## Ce0.9Sm0.1O1.95 (Fm-3m, ceramic, fluorite, for O, 773 to 973 K)
Lab-measured results
activation energy of ionic conduction: 0.66 eV

## Li4Si0.7Ti0.3O4 (for Li)
Lab-measured results
activation energy of ionic conduction: 0.62 eV

## Li3.7Ga0.1GeO4 (approximate, same for all compositions of the solid solution, for Li)
Lab-measured results
activation energy of ionic conduction: 0.5 eV

## Na3Zr2Si2PO12 (monoclinic NASICON, below transition near 147 C, for Na)
Lab-measured results
activation energy of ionic conduction: 0.36 eV

## (ZrO2)0.97(Y2O3)0.03 (ceramic, tetragonal, grain interior, from sigma*T Arrhenius plot, sintered at 1550 C, for O)
Lab-measured results
activation energy of ionic conduction: 0.8739 eV

## KI (extrinsic, low-temperature range, 493 to 673 K)
Lab-measured results
activation energy of ionic conduction: 0.85 eV

## Ag2S (above 170 C, for Ag)
Lab-measured results
activation energy of ionic conduction: 0.05 eV

## NaCl (from fit of sigma T, 625 to 823 K)
Lab-measured results
activation energy of ionic conduction: 0.83 eV